composition & method & bond length [Å] \\
\hline
WO2 (rutile, for W-O) & experiment & 2 \\
Sn10W16O46 (mean, 4-coordinate Sn site, for Sn-O) & experiment & 2.24 \\
PbLu3Nb6Cl15O6 (shortest, O-bridged edge of Nb6 cluster, for Nb-Nb) & experiment & 2.79 \\
KSc(MoO4)2 (P-3m1, for Mo-O) & experiment & 1.75 \\
MgO (Fm-3m, periclase, octahedral Mg site, for Mg-O) & experiment & 2.105 \\
Ca3CrN3 (Cmcm, shortest Ca-N, for Ca-N) & experiment & 2.388 \\
TlI (Cmcm, TlI type (B33), for Tl-I) & experiment & 3.36 \\
ReO3 (Pm-3m, ReO3 type, for Re-O) & experiment & 1.87 \\
PrBO3 (Pnma, λ, aragonite type, average within BO3 groups, for B-O, 298 K) & experiment & 1.372 \\
MgCaSiO4 (Pnma, olivine, mean over the tetrahedron, for Si-O) & experiment & 1.637 \\
Ho2O3 (cubic, Mn2O3 type, for Ho-O) & experiment & 2.26 \\
CrBr2 (four shorter bonds, for Cr-Br) & experiment & 2.54 \\
Sr2Fe0.92V0.08MoO6 (I4/m, powder, double perovskite, Mo-O(2), 4 bonds per octahedron, for Mo-O, 300 K) & experiment & 1.967 \\
Li2O (fluorite type, for Li-O) & experiment & 2 \\
FeF2 (rutile type, other two of the six M-X bonds, for Fe-F) & experiment & 2.002 \\
U2N2Bi (I4/mmm, (Na0.25Bi0.75)2O2Cl type, for U-N) & experiment & 2.29 \\